Reported measurements

compound	defect level above the valence band (lab-measured) [eV]
ZnSe (acceptor, for Sb)	1.3
Si (Fd-3m, diamond, donor, for Au)	0.35
Si (ion-implanted impurity, for Pb)	0.37
CdTe (acceptor, substitutional on Cd site, for Li)	0.05